Experimental results

formula & method & superconducting temperature [K] \\
\hline
Ta3Au (Pm-3n, A15) & experiment & 0.5 \\
La1.85Ba0.15CuO4 (maximum vs doping, x approx 0.15) & experiment & 32 \\
Bi2Tl & experiment & 6.4 \\
HoNi2B2C & experiment & 9 \\
Nb80Si12B8 (amorphous) & experiment & 4.8 \\
TiO & experiment & 0.58 \\
Li2Pd3B & experiment & 7.2 \\
Nb79.1Sn9.4Al2.1Ge9.4 (Pm-3n, Cr3Si type) & experiment & 8.2 \\
Na0.65Fe1.93Se2 (ammonia-free phase I) & experiment & 37 \\
YNi2B2C & experiment & 17 \\
PbMo6S7 (rhombohedral Chevrel phase) & experiment & 12 \\
Nb & experiment & 8.9 \\
MgB2 (film, highest reported in thin films) & experiment & 41 \\
Zr70Pd30 (amorphous, liquid-quenched metallic glass) & experiment & 2.4 \\
Nb & experiment & 9.3 \\
Bi4O4S3 & experiment & 4.5 \\